Measured properties

Measurements on YBr3 yield a melting point of 905 °C.